Experiments find that Si3N4 (ceramic, hot pressed) has a density of 3110 kg/m³.

Experiments find that Ce2O2S has a density of 5990 kg/m³.

Experiment gives C (graphite, 293 K) a density of 2268 kg/m³.

Experiment gives Sm2(WO4)3 (C2/c) a density of 7230 kg/m³.

Experiments find that SiC (α) has a density of 3160 kg/m³.

Experiments find that (PbMg0.3333Nb0.6667O3)0.67(PbTiO3)0.33 (poled, small signal) has a density of 8038 kg/m³.

Experiment gives Tc (P63/mmc, hcp, 293 K) a density of 11487 kg/m³.

Experiment gives MgSiO3 (garnet, high-pressure phase, value at zero pressure, 290 K) a density of 3513 kg/m³.

Experiments find that Ni (at STP) has a density of 8900 kg/m³.

Experiment gives Cu (oxygen-free C10100) a density of 8941.5 kg/m³.

Experiments find that Pt (1400 K) has a density of 20720 kg/m³.

Experiments find that Nd(OH)3 (P63/m, hexagonal) has a density of 4920 kg/m³.